Values from experiment

- CeO2 (Ce 4d5/2, for Ce): core-level binding energy (lab-measured) 108.2 eV
- Bi2WO6 (powder, 4f7/2, C 1s at 284.8 eV, for Bi): core-level binding energy (lab-measured) 159.2 eV
- YBa2Cu3O7 (film, O 1s, cuprate component, for O): core-level binding energy (lab-measured) 529.3 eV
- Sb2O3 (4d, for Sb): core-level binding energy (lab-measured) 34.8 eV
- WO3 (film, monoclinic, W 4f5/2, nanosheet film decorated with Au nanoparticles, for W): core-level binding energy (lab-measured) 37.7 eV
- Bi (4f7/2, for Bi): core-level binding energy (lab-measured) 156.9 eV
- Ag (3s, for Ag): core-level binding energy (lab-measured) 718.7 eV
- PdF2 (P42/mnm, rutile, 3d3/2, for Pd): core-level binding energy (lab-measured) 343.1 eV
- Pr2O3 (O 1s, for O): core-level binding energy (lab-measured) 529 eV
- ZrS2 (S 2p, C 1s = 285 eV reference, for S): core-level binding energy (lab-measured) 161.4 eV
- Ta2O5 (O 1s, surface covered by octadecyl phosphate monolayer, aliphatic C 1s at 285.0 eV, for O): core-level binding energy (lab-measured) 530.7 eV
- Ho (4p3/2, for Ho): core-level binding energy (lab-measured) 309 eV
- Co30Cr20Ni20Mo20Ti10 (film, 2p3/2, C 1s set to 284.6 eV, for Co): core-level binding energy (lab-measured) 778.42 eV
- TiN (2p3/2, for Ti): core-level binding energy (lab-measured) 455 eV
- PbS (Fm-3m, film, rock-salt, 4f5/2, for Pb): core-level binding energy (lab-measured) 142.3 eV
- SrO (film, 1s, for O): core-level binding energy (lab-measured) 528.5 eV